By experiment, one obtains for Fe (Debye fit near T/theta = 0.3, calorimetric) a Debye temperature of 460 K. Measurements on C (Fd-3m, diamond, low-temperature limit, calorimetric) yield a Debye temperature of 2200 K.